Values from experiment

compound, source, unit cell
Na2CeF6 (hexagonal), measured, "a = 5.93 Å, c = 3.69 Å"
"VCl3 (powder, FeCl3 type)", measured, c = 17.34 Å